Measured properties

compound, source, thermal conductivity [W/(m K)]
"Bi2Te3 (film, lattice part, in film plane, 1000 nm thick MBE film, 298 K)", experimental, 1.48
"SiC (ceramic, pressureless sintered, at least 97 wt% SiC, density 3.1 g/cm3)", experimental, 129.8
Nd3S4 (700 K), experimental, 3.64
Al, experimental, 227
"C (monolayer, graphene, exfoliated, supported on SiO2/Si, in the basal plane, 298 K)", experimental, 600
"AlN (ceramic, 5 wt% Y2O3 sintering aid, annealed 10 h at 1800 C, 298 K)", experimental, 221
"SiC (ceramic, sintered, 773 K)", experimental, 55.1
"BN (ceramic, hexagonal, hot-pressed, parallel to pressing direction, 973 K)", experimental, 13.4
"Si3N4 (ceramic, 293 K)", experimental, 8
"Zr0.5Hf0.5Ni0.5Pd0.5Sn0.99Sb0.01 (polycrystal, half-Heusler, total, spark plasma sintered, 298 K)", experimental, 3.1
Bi2Te2Se, experimental, 1.56
LiAlSi2O6, experimental, 5.02
NbN (cubic), experimental, 4.3
Ag (400 K), experimental, 425
MoSi2 (1148 K), experimental, 19.2
"Cu (RRR=50, 300 K)", experimental, 392.4